Laboratory data

compound & method & unit cell \\
\hline
USiSe (tetragonal) & experiment & a = 3.9 Å, c = 16.77 Å \\
F (α, below -227.6 °C) & experiment & a = 5.5 Å, c = 7.28 Å \\